Values from experiment

compound	superconducting temperature (lab-measured) [K]
Hg0.97Tl0.03	4.1
Nb3Ge (Pm-3n, A15, onset of smeared transition, chemical-vapor-deposited, metastable)	21
Ga3Lu	2.3
Ba0.6K0.4Fe2As2 (optimally hole-doped)	37
Rh23Zr77 (amorphous, metallic glass)	4.1
Nb3S4 (hexagonal)	3.8
EuBa2Cu3O7 (ceramic, approximate, oxygen content near 7)	90
MoN (Fm-3m, B1)	12
Ta10Mo5W30Re35Ru20C20 (β-Mn type)	5.3
Nb3Ti (cubic)	9.3
NbN (Fm-3m, film, B1, sputtered on sapphire)	16
Bi2Sr2CaCu2O8 (overdoped, unspecified excess oxygen)	80
Na2CsC60 (fcc, sample 2 of 2, same nominal composition)	14
Re (hcp)	1.7
B4Ir4Tm (B4CeCo4 type)	1.6
AgMo4S5 (upper end of transition, lower end 7.41 K)	7.8
KOs2O6 (powder, diamagnetic onset, ambient pressure)	9.6
MoN (cubic, onset, approximate)	12
Bi2Sr2CuO6	11
Al (bulk)	1.2
Mo0.3SiV2.7 (Pm-3n, A15)	12
YBa2Cu4O8 (zero pressure)	80
LaPb3 (Pm-3m, L1_2)	4.1
DyMo6S8 (hR15 (Mo6PbS8 type))	2.1
Y0.7Ca0.3Ba2Cu3O6.25 (polycrystal)	43
V3Au (A15, approximate, after heat treatment at 1000 C and 600 C)	2.2
Ba0.6K0.4BiO3 (approximate, printed as almost 30 K)	30
Ba0.6K0.4BiO3 (grown from KOH flux)	30
PbGa0.4W0.4Mo6S8 (R-3, Chevrel phase)	15
(Fe2As2)(Ca6(Al0.33Ti0.67)4O11) (polycrystal, zero resistivity, nominal composition)	23
TaS2 (4Hb)	3.5
Tl2Ba2CuO6 (polycrystal, 2201, excess oxygen, strongly affects value)	87